{"formula": "Ni (conductivity)", "source": "lab-measured", "resistivity [μΩ cm]": 7.35}
{"formula": "MgB2 (P6/mmm, film, AlB2 type, film grown at about 550 C, before water exposure, 298 K)", "source": "lab-measured", "resistivity [μΩ cm]": 12}
{"formula": "HfSi2 (orthorhombic, 298 K)", "source": "lab-measured", "resistivity [μΩ cm]": 60}
{"formula": "Pt (electrical conductivity)", "source": "lab-measured", "resistivity [μΩ cm]": 10.5}
{"formula": "Pr (293 K)", "source": "lab-measured", "resistivity [μΩ cm]": 68.03}
{"formula": "Ag (electrical conductivity, pure silver)", "source": "lab-measured", "resistivity [μΩ cm]": 1.63}
{"formula": "Li (273 K)", "source": "lab-measured", "resistivity [μΩ cm]": 8.4}
{"formula": "Au4Al (cubic)", "source": "lab-measured", "resistivity [μΩ cm]": 37.5}
{"formula": "K (electrical conductivity, 300 K)", "source": "lab-measured", "resistivity [μΩ cm]": 7.14}
{"formula": "U (α, along [001], 273 K)", "source": "lab-measured", "resistivity [μΩ cm]": 26.2}
{"formula": "As (298 K)", "source": "lab-measured", "resistivity [μΩ cm]": 33}
{"formula": "Cu0.8785Au0.1215 (293 K)", "source": "lab-measured", "resistivity [μΩ cm]": 7.25}
{"formula": "YBa2Cu3O7 (film, at 87 GHz; oxygen content 7-δ, δ not stated; unirradiated epitaxial film, in the basal plane, 100 K)", "source": "lab-measured", "resistivity [μΩ cm]": 128}
{"formula": "Ni", "source": "lab-measured", "resistivity [μΩ cm]": 7.69}
{"formula": "LaAg (cubic, approximate value, 298 K)", "source": "lab-measured", "resistivity [μΩ cm]": 40}
{"formula": "Cu0.99Ni0.01 (1 at.% impurity dissolved in Cu)", "source": "lab-measured", "resistivity [μΩ cm]": 2.8}